Measured properties

| compound | density [g/cm³], measured |
|---|---|
| Pd2B (orthorhombic, theoretical density) | 9.93 |
| BaMn2Fe16O27 (W-type hexaferrite) | 5.31 |
| Nd2(SO4)3(H2O)5 (C2/c, monoclinic C2/c, directly measured) | 3.3 |
| TlNO3 (298 K) | 5.8 |
| Mn (β (A13)) | 7.24 |
| Fe2SiO4 (Fd-3m, γ, spinel type, X-ray density) | 4.848 |
| Cu2HgI4 (α) | 6.116 |
| Pd0.5822Cu0.4178 | 10.75 |
| CsZnTmSe3 (orthorhombic, X-ray density from lattice parameters, 153 K) | 5.711 |
| EuF3 (hexagonal LaF3 type, X-ray density) | 7.088 |
| Fe3(PO4)2(H2O)4 (ludlamite) | 3.19 |
| Cu12Sb4S13 (I-43m, tetrahedrite) | 4.99 |